[measured] Ce2S3 (film, orthorhombic, after 1000 Gy gamma irradiation): unit cell = a = 7.684 Å, b = 15.973 Å
[measured] Ag5Pb14Sb21S48 (fizelyite, monoclinic): unit cell = a = 19.277 Å, b = 13.235 Å, c = 8.723 Å
[measured] Tl2Ba1.4Sr0.6CaCu2O8: unit cell = a = 3.833 Å, c = 29.018 Å
[measured] Ba2YUO6 (ordered perovskite): unit cell = a = 8.69 Å
[measured] Ca2.4Sr0.6Co4O9 (ceramic, misfit-layered cobaltite, oxygen content 9+delta): unit cell = a = 4.855 Å, c = 10.904 Å
[measured] Y2Rh3Ge5 (Lu2Co3Si5 type): unit cell = a = 9.963 Å, b = 12.045 Å, c = 5.82 Å
[measured] Al13Co4 (orthorhombic o-Al13Co4): unit cell = a = 8.158 Å, b = 12.342 Å, c = 14.452 Å
[measured] CoAsS (cobaltite): unit cell = a = 5.6 Å